NaAl11O17 (P63/mmc, at 589 nm, diaoyudaoite, in the basal plane) | measured | refractive index 1.7
BaCe(CO3)2F (at 589 nm, huanghoite, along c) | measured | refractive index 1.6
Fe2SiO4 (fayalite, approximate mean index) | measured | refractive index 1.9
AlN (film, at 550 nm, sputtered at 100% nitrogen, 298 K) | measured | refractive index 2
TiO2 (I41/amd, film, at 546 nm, anatase) | measured | refractive index 2.4
CoF2 (at 589 nm, greatest principal value) | measured | refractive index 1.5
CuInSe2 (I-42d, at 1400 nm, chalcopyrite, 300 K) | measured | refractive index 2.7
KH2PO4 (tetragonal (-42m), along c) | measured | refractive index 1.5
CaMg0.75Al0.5Si1.75O6 (at 589 nm, clinopyroxene, least principal value) | measured | refractive index 1.7
Be2(OH)(BO3) (Pbca, at 589 nm, hambergite, natural crystal, Sweden, greatest principal value) | measured | refractive index 1.6
LiAlSi2O6 (at 589 nm, spodumene, mean of highest and lowest indices) | measured | refractive index 1.7
BaFe2Si2O7 (at 589 nm, andremeyerite) | measured | refractive index 1.7
CaF2 (fluorite, average index) | measured | refractive index 1.4
NaNO2 (at 1529.5 nm, middle principal value) | measured | refractive index 1.4
Na0.702Ca0.298Al1.298Si2.702O8 (at 589 nm, plagioclase (oligoclase), low-temperature, greatest principal value) | measured | refractive index 1.6
Mn4Zn3(CO3)2(OH)10 (C2/c, at 589 nm, loseyite, greatest principal value) | measured | refractive index 1.7
Pt(NH3)5Cl4(H2O) (at 589 nm, in the basal plane) | measured | refractive index 1.7
K2SO4 (at 486 nm, greatest principal value) | measured | refractive index 1.5
AgGaSe2 (at 1600 nm, in the basal plane) | measured | refractive index 2.7
ZnO (at 589 nm, zincite, along c) | measured | refractive index 2
CuSO4(H2O)5 (P-1, at 589 nm, chalcanthite, greatest principal value) | measured | refractive index 1.5
Al3(OH)3(PO4)2(H2O)5 (Pnma, at 589 nm, wavellite, natural, Trenice, least principal value) | measured | refractive index 1.5
BaY2F8 (C2/m, Ce-doped laser host) | measured | refractive index 1.5
Mg2B6O11(H2O)15 (at 589 nm, inderite, least principal value) | measured | refractive index 1.5
ZnS (8-12 um infrared band) | measured | refractive index 2.2
CaSO4(H2O)0.5 (hemihydrate, average over directions) | measured | refractive index 1.6
CaHPO4(H2O)2 (C2/c, at 589 nm, brushite, greatest principal value) | measured | refractive index 1.5
ZnO (at 525 nm, approximate, for 500-550 nm) | measured | refractive index 2.1
ZnS (film, at 633 nm, polycrystalline film) | measured | refractive index 2.3
Fe2O3 (R-3c, at 671 nm, hematite, along c) | measured | refractive index 2.8
CsHo(SO4)2(H2O)4 (P21/c, at 665 nm, greatest principal value) | measured | refractive index 1.6
Rb4Ce(SO4)4(H2O)3 (at 589 nm, least principal value) | measured | refractive index 1.6